Reported measurements

formula	effective paramagnetic moment (experimental) [μB]
TiBe1.8Cu0.2 (for Ti, 35 to 120 K)	1.76